Laboratory data

By experiment, one obtains for Ge (Fd-3m, diamond cubic, to beta-Sn structure (Ge II)) a transition pressure of 10 GPa.

Measurements on Hg0.91Mn0.09Te (cinnabar, to NaCl structure) yield a transition pressure of 10 GPa.

By experiment, one obtains for Sn (I41/amd, β-Sn (white), to γ-Sn, In structure) a transition pressure of 9 GPa.

Measurements on La (P63/mmc, α (hP4, α-La type), to β, fcc Cu type) yield a transition pressure of 2.3 GPa.

By experiment, one obtains for Se (hexagonal, to SeII) a transition pressure of 14 GPa.

By experiment, one obtains for As (Pm-3m, simple cubic (As-II), to monoclinic incommensurate composite (As-III)) a transition pressure of 46 GPa.

By experiment, one obtains for Eu (cI2 (W type), to hP2 (Mg type), 298 K) a transition pressure of 12.5 GPa.

By experiment, one obtains for Bi (first of three transitions seen on compression, 298 K) a transition pressure of 2.55 GPa.

By experiment, one obtains for CdSe (ZnS type, to NaCl or NiAs type (coordination 4 to 6)) a transition pressure of 2 GPa.

By experiment, one obtains for CsMnO4 (between modifications II and III, 273 K) a transition pressure of 4.0796 GPa.

By experiment, one obtains for CdAl2Se4 (I-4, defect chalcopyrite, to disordered NaCl type, on compression) a transition pressure of 9.1 GPa.

By experiment, one obtains for CaCO3 (calcite II, to calcite III, 298 K) a transition pressure of 1.74 GPa.

By experiment, one obtains for NH4HSO4 (III, to phase II, 401.6 K) a transition pressure of 0.1961 GPa.

Measurements on MgSO4(H2O)7 (second of three transitions, 298 K) yield a transition pressure of 1.6 GPa.

By experiment, one obtains for Ge (I, to phase II (beta-Sn), pressure at which transition is complete, 298 K) a transition pressure of 11.4 GPa.

By experiment, one obtains for Fe (bcc, shock-induced transition, longitudinal stress) a transition pressure of 13 GPa.

By experiment, one obtains for K (Fm-3m, K-II (cF4-Cu type), to K-III, incommensurate host-guest structure; approximate) a transition pressure of 20 GPa.

By experiment, one obtains for Tb (hR8 (Pr type), to mC4 (Ce type), 298 K) a transition pressure of 51 GPa.

By experiment, one obtains for Ba (Ba-III, to Ba-IV, 298 K) a transition pressure of 12 GPa.

Measurements on AlSb (F-43m, zincblende, to beta-Sn structure, equilibrium value from loading and unloading) yield a transition pressure of 5.3 GPa.

By experiment, one obtains for Zr (ω, to β phase, 298 K) a transition pressure of 33 GPa.

Measurements on Bi (I (rhombohedral), to phase II (monoclinic), 300 K) yield a transition pressure of 2.6 GPa.

Measurements on CaSiO3 (walstromite, disproportionation to Ca2SiO4 + CaSi2O5, approximate) yield a transition pressure of 9 GPa.

Measurements on KSCN (I, to phase II, 447 K) yield a transition pressure of 0.1961 GPa.